Researchers measured Ag (273 K) and found that its electron mean free path is 57.5 nm.

Researchers measured Au0.5Cu0.5 (film, spin-valve back layer, exponential decay length, 298 K) and found that its electron mean free path is 2 nm.

When Cu (film, epitaxial film, 293 K) is measured, the electron mean free path is 39 nm.

When Cu3Ge (film, long-range-ordered monoclinic, approximate, grain size 1000 to 5000 A) is measured, the electron mean free path is 120 nm.

When Cu (film, polycrystalline film, 293 K) is measured, the electron mean free path is 45 nm.